composition	Curie temperature (lab-measured) [K]
Ho(OH)3	2.54
GdCo12B6 (R-3m)	161